When AgBr (at 589 nm, bromyrite) is measured, the refractive index is 2.252.